Task: give the experimental result for Tl4GeS4 (monoclinic, X-ray density).
Answer: density 6.8 g/cm³

Q: What density has been measured for TaP (tetragonal, theoretical density)?
A: 11 g/cm³.

Task: give the experimental result for Cu0.804Zn0.196 (20 wt% Zn).
Answer: density 8.7 g/cm³

Task: give the experimental result for CaO (cubic, 298 K).
Answer: density 3.2 g/cm³

Q: What density has been measured for SiC (fibre)?
A: 3.2 g/cm³.

Task: give the experimental result for (NH4)7Ce2(OH)Mo14O48(H2O)18 (triclinic, calculated from unit cell).
Answer: density 3.1 g/cm³

Q: What density has been measured for Sb2AsS2 (pääkkönenite, X-ray density)?
A: 5.2 g/cm³.

Task: give the experimental result for CaTiSiO5 (titanite, natural gem, Brazil).
Answer: density 3.5 g/cm³

Q: What density has been measured for NaBO2(H2O)4 (triclinic)?
A: 1.7 g/cm³.

Q: What density has been measured for K(Li1.5Al1.5)(Si3Al)O10(OH)2 (trilithionite)?
A: 2.8 g/cm³.

Q: What density has been measured for Pb (solid at melting point, given as specific gravity, 600 K)?
A: 11 g/cm³.

Q: What density has been measured for SbSeBr (Pnma, 298 K)?
A: 5.6 g/cm³.

Task: give the experimental result for Zn(BF4)2(H2O)6 (hexagonal, 298 K).
Answer: density 2.1 g/cm³

Task: give the experimental result for Pu (δ' (tetragonal), 750 K).
Answer: density 16 g/cm³

Task: give the experimental result for CrBe12.
Answer: density 2.4 g/cm³

Task: give the experimental result for Ce0.33TaO3 (perovskite, from unit-cell volume).
Answer: density 7.6 g/cm³